compound & method & unit cell \\
\hline
TiN (Fm-3m, film, NaCl type, normal to film, 5.7 GPa compressive residual stress) & experiment & a = 4.252 Å \\
Co3N (ε-Fe3N type) & experiment & a = 2.663 Å, c = 4.36 Å \\
(La0.19Sm0.21Dy0.21Er0.20Gd0.19)2O3 (powder, B-type (monoclinic, Sm2O3 type), splat quenched from melt, 298 K) & experiment & a = 14.194 Å, b = 3.596 Å, c = 8.818 Å \\
Ba2SrUO6 (cubic ordered perovskite, cubic or slightly distorted cubic) & experiment & a = 8.84 Å \\
Re25Zr21 (R-3c) & experiment & a = 25.847 Å, c = 8.771 Å \\
ZnAl2O4 (Fd-3m, spinel) & experiment & a = 8.09 Å \\
Mg2Si (Fm-3m, CaF2 type) & experiment & a = 6.4 Å \\
Li2CaPrF8 (scheelite-type) & experiment & a = 5.196 Å \\
KAlSiO4 (kaliophilite (synthetic), 298 K) & experiment & a = 5.18 Å, c = 8.559 Å \\
Na0.77CoO2 (powder, monoclinic, ABCABC oxygen packing) & experiment & a = 4.88 Å, b = 2.866 Å, c = 5.77 Å \\
Al4MgY (P63/mmc, MgZn2 type) & experiment & a = 5.33 Å, c = 8.57 Å \\
Ag2BaSnS4 (orthorhombic) & experiment & a = 6.88 Å \\